Reported measurements

- IrSn2: superconducting temperature (experimental) 0.78 K
- Tl2Ba2CaCu2O8 (Tl-2212): superconducting temperature (experimental) 110 K
- Ta3Rh (P42/mnm, sigma): superconducting temperature (experimental) 2 K
- TiO (cubic): superconducting temperature (experimental) 2.5 K